| Crystal | $E_g$ (eV) |
|---|---|
| PbS | 0.41 |
| Bi2S3 | 1.3 |